Values from experiment

Experiment gives Si (for P, 1273 K) a diffusion coefficient of 3e-14 cm²/s.